compound & method & monoclinic angle β [°] \\
\hline
Na3AsS4(H2O)8 (monoclinic) & experiment & 103.44 \\
Cu0.9Ag0.5Pb0.6Bi2.5S5 (cupropavonite) & experiment & 93.5 \\